Experiment gives Na0.5K0.5NbO3 (ceramic, poled, effective value for high-frequency thickness-mode transducer, along perpendicular to poling axis) a static permittivity of 545.
Experiments find that Ca4.88Co0.12Ta2TiO12 (ceramic, at 4.49 GHz) has a static permittivity of 36.
Experiment gives ZrSiO4 (ceramic, zircon, approximate value) a static permittivity of 12.
Experiments find that BaTiO3 (film, MOCVD film on Pt/MgO, random orientation) has a static permittivity of 1040.